Experimental results

compound	melting point (measured) [K]
PFBr2	158
NiO (approximate)	2230
K2Th(MoO4)3 (incongruent)	1053
F2 (solid)	53.58
O2 (cubic)	54.7
Cu2Mg (fcc)	1093
KNO3	607.3
Al2O3 (α)	2345
PbK2(PO3)4 (Pbca, long-chain polyphosphate)	842
Sr0.7Ce0.7Nd0.7Ti2.5Al0.5O9 (perovskite)	1646
Zn3As2 (tetragonal)	1288
TlF (tetragonal)	595